Laboratory data

[experimental] Mg (sublimation enthalpy at 298 K, 298 K): cohesive energy = 34.99 kcal/mol
[experimental] Ne (solid): cohesive energy = 0.47 kcal/mol
[experimental] Ar (solid): cohesive energy = 1.77 kcal/mol
[experimental] AgI: cohesive energy = 101 kcal/mol